Measured properties

Researchers measured Zr4Al3 (P-6, Zr4Al3 type) and found that its unit cell is a = 5.43 Å, c = 5.389 Å.
When Cr0.31Nb0.45S (hexagonal Cr1-xS type) is measured, the unit cell is a = 3.47 Å, c = 5.86 Å.
When Al2(UO2)3(PO4)2(OH)6(H2O)10 (phuralumite, monoclinic) is measured, the unit cell is a = 13.836 Å.
Researchers measured CaHPO4(H2O)2 (brushite) and found that its unit cell is a = 6.361 Å, b = 15.191 Å, c = 5.814 Å.
Researchers measured Nd2O2CO3 (P63/mmc, hexagonal) and found that its unit cell is a = 3.974 Å, c = 15.703 Å.
When Cu2ZnSnSe4 (F-43m, film, sphalerite, cubic sphalerite subcell, spray pyrolysis) is measured, the unit cell is a = 5.69 Å.
When SiC (P63mc, 6H, 298 K) is measured, the unit cell is a = 3.082 Å, c = 15.118 Å.
Researchers measured Rh (Fm-3m, fcc, 293 K) and found that its unit cell is a = 3.797 Å.
Researchers measured Ta2B (tetragonal) and found that its unit cell is a = 5.783 Å.
Researchers measured Bi2CaSr2Cu2O8 (tetragonal, 298 K) and found that its unit cell is a = 5.41 Å, c = 30.7 Å.
Researchers measured EuTe (Fm-3m) and found that its unit cell is a = 6.597 Å.
Researchers measured YBa2Cu3O7 (film, undoped, annealed 870 C 20 h, oxygenated at 500 C) and found that its unit cell is c = 11.693 Å.
Researchers measured MnOOH (feitknechtite (β)) and found that its unit cell is a = 3.32 Å, c = 4.71 Å.
When Fe3O4 (Fd-3m, powder, magnetite, phase within coal bottom ash) is measured, the unit cell is a = 8.401 Å.
Researchers measured Na8KSi9O18(OH)9(H2O)19 (megacyclite) and found that its unit cell is a = 24.91 Å, b = 11.94 Å, c = 14.92 Å.
When CdO (cubic, 300 K) is measured, the unit cell is a = 4.689 Å.
When Cs0.975K0.025Cl (Pm-3m, CsCl type, 298 K) is measured, the unit cell is a = 4.112 Å.
When Er0.4Pr1.6Co13Mn4 (R-3m, Th2Zn17 type) is measured, the unit cell is a = 8.468 Å, c = 12.418 Å.
Researchers measured LaNi12B6 (CeNi12B6 type) and found that its unit cell is a = 9.598 Å, b = 7.414 Å, c = 11.075 Å.
When La0.80Sr0.20FeO3 (powder) is measured, the unit cell is a = 5.531 Å, b = 7.832 Å, c = 5.539 Å.
Researchers measured KCd(NO2)3 (Pm-3m, perovskite) and found that its unit cell is a = 5.33 Å.
When NiGe (orthorhombic) is measured, the unit cell is a = 5.81 Å, b = 5.38 Å, c = 3.43 Å.
When RbCaF3 (Pm-3m, cubic perovskite) is measured, the unit cell is a = 4.45 Å.
When Cu2GeTe3 (tetragonal) is measured, the unit cell is c = 5.926 Å.
When Mn15C4 (hexagonal) is measured, the unit cell is a = 7.492 Å, c = 12.07 Å.
Researchers measured HgGa2Te4 (cubic) and found that its unit cell is a = 6.002 Å.
When K0.5Na0.5NbO3 (P4mm, tetragonal perovskite, 474 K) is measured, the unit cell is a = 3.977 Å, c = 4.019 Å.
When Fe1.02Mn0.94Mg0.04SiO4 (olivine, 297 K) is measured, the unit cell is a = 4.844 Å, b = 10.577 Å, c = 6.146 Å.
Researchers measured YBa2Cu2.75Ni0.25O7 (orthorhombic, nominal composition, oxygen content 7-delta, 298 K) and found that its unit cell is a = 3.819 Å, b = 3.886 Å, c = 11.657 Å.
When Al2CuLi (P6/mmm, T1) is measured, the unit cell is a = 4.97 Å, c = 9.35 Å.
When CdF2 (cubic) is measured, the unit cell is a = 5.411 Å.
Researchers measured ErNi1.85Fe0.15H3.3 (Fd-3m, powder, MgCu2 type) and found that its unit cell is a = 7.49 Å.